Laboratory data

composition, source, refractive index
BeO (average index), lab-measured, 1.71
"SiO2 (amorphous, at 1450 nm, fiber core)", lab-measured, 1.443
"Ca4Si2O7F2 (at 589 nm, greatest principal value)", lab-measured, 1.606
"PbO2 (at 589 nm, plattnerite, single value)", lab-measured, 2.229
"Pb4(CO3)2SO4(OH)2 (at 589 nm, middle principal value)", lab-measured, 2
"NiSeO4(H2O)6 (at 656.3 nm, tetragonal, along c)", lab-measured, 1.5089
"KAg(CN)2 (P-31c, at 589 nm, trigonal (F5_10), along c)", lab-measured, 1.6035
"Ca3(VO4)2 (R3c, at 1529.53 nm, II, trigonal, in the basal plane, 295 K)", lab-measured, 1.8437
"SiO2 (at 633 nm, quartz)", lab-measured, 1.54
"Ni (at 600 nm, 298 K)", lab-measured, 1.9378
"Ca2BAsO4(OH)4 (I-4, at 589 nm, cahnite, in the basal plane)", lab-measured, 1.662
Na2Pt(CN)6 (least principal value), lab-measured, 1.549
"Ca2FeSiAlO7 (at 589 nm, iron gehlenite (melilite group), in the basal plane)", lab-measured, 1.726
"NaMnPO4 (at 589 nm, middle principal value)", lab-measured, 1.674
ZnS (transparent region), lab-measured, 2.26
"LiNbO3 (R3c, at 600 nm, 0.5 wt% MgO added, along c, 298 K)", lab-measured, 2.2083